Laboratory data

As2Se3 (amorphous, at 589 nm) by measurement -> refractive index 3.3